Reported measurements

## Cr (bulk, for Cr)
Experimental results
ordered moment: 0.6 μB